Values from experiment

## Ta (isothermal, 298 K)
Lab-measured results
bulk modulus: 201.9 GPa

## KBr (Fm-3m, NaCl structure, derived from adiabatic value, 800 K)
Lab-measured results
bulk modulus: 11.75 GPa

## Ca (isothermal)
Lab-measured results
bulk modulus: 17.4 GPa

## MgO (adiabatic, 298 K)
Lab-measured results
bulk modulus: 164 GPa

## CaMg(CO3)2 (dolomite, isothermal, pressure derivative assumed 4)
Lab-measured results
bulk modulus: 94 GPa

## CaWO4 (tetragonal, Hill average of measured adiabatic single-crystal elastic constants, 295 K)
Lab-measured results
bulk modulus: 77.28 GPa

## MgAl2O4 (isothermal, isotropic average from single-crystal moduli, 750 K)
Lab-measured results
bulk modulus: 192.7 GPa

## Mg0.8Fe1.2SiO4 (Fd-3m, ringwoodite (spinel), anhydrous, from compression, K' fixed at 4.8)
Lab-measured results
bulk modulus: 203 GPa

## As2O5
Lab-measured results
bulk modulus: 78.1 GPa

## Pb (fcc, derived from measured single-crystal elastic constants, 298 K)
Lab-measured results
bulk modulus: 43 GPa

## Th
Lab-measured results
bulk modulus: 54 GPa

## Ta
Lab-measured results
bulk modulus: 191 GPa